Reported measurements

In the laboratory, MoS2 (monolayer, approximate) shows a Young's modulus of 270 GPa.
According to lab measurements, Al2O3 (ceramic, typical engineering ceramic) has a Young's modulus of 400 GPa.
According to lab measurements, Ti (polycrystal, commercial purity, grade 2, tensile, 473 K) has a Young's modulus of 90 GPa.
In the laboratory, ZnO (P63mc, wurtzite, tetrapod whiskers) shows a Young's modulus of 100 GPa.
In the laboratory, Ti (high-purity (99.9%)) shows a Young's modulus of 108 GPa.
According to lab measurements, C (P63/mmc, graphite, along c) has a Young's modulus of 36 GPa.
According to lab measurements, Si3N4 (ceramic, hot isostatically pressed, 4 wt% yttria additive) has a Young's modulus of 310 GPa.
According to lab measurements, B4C (ceramic, hot pressed) has a Young's modulus of 441 GPa.
In the laboratory, Al2O3 (ceramic, engineering ceramic, tensile, 298 K) shows a Young's modulus of 380 GPa.
In the laboratory, Ta (433.6 K) shows a Young's modulus of 177 GPa.
In the laboratory, Fe (300 K) shows a Young's modulus of 214 GPa.
According to lab measurements, Al2O3 (platelets) has a Young's modulus of 400 GPa.